## NaF (Fm-3m, halite type)
Experimental results
unit cell: a = 4.61 Å

## In2CaO4 (tetragonal)
Experimental results
unit cell: a = 6.21 Å, c = 9.84 Å

## Ag3Pb10Sb8As11S40 (barikaite)
Experimental results
unit cell: b = 8.06 Å

## Zr(Al0.2Fe0.8)2 (Fd-3m, C15)
Experimental results
unit cell: a = 7.13 Å

## LaCl3(H2O)7 (triclinic reduced Niggli cell, Z=2, 298 K)
Experimental results
unit cell: a = 8.28 Å, b = 9.24 Å, c = 8.06 Å

## GeS (orthorhombic)
Experimental results
unit cell: a = 4.29 Å, b = 10.42 Å, c = 3.64 Å

## Ga6La (P4/nbm, Ga6Pu type)
Experimental results
unit cell: a = 6.09 Å, c = 7.69 Å

## Th(MoO4)2 (β (orthorhombic, low-temperature))
Experimental results
unit cell: a = 9.74 Å

## HoCo2B2 (I4/mmm, 298 K)
Experimental results
unit cell: c = 9.24 Å

## Cs2NaFeF6 (6L elpasolite, low-temperature K2LiAlF6 type, metastable high-pressure form I)
Experimental results
unit cell: a = 6.24 Å, c = 15.22 Å

## PbAl2Si2O8 (disordered celsian, 298 K)
Experimental results
unit cell: a = 8.41 Å, b = 13.05 Å, c = 7.17 Å

## In2SrO4 (tetragonal)
Experimental results
unit cell: a = 8 Å